Task: give the experimental result for Au2MnZn (B2, B2 disordered, doubled L2_1-type cell).
Answer: unit cell a = 6.36 Å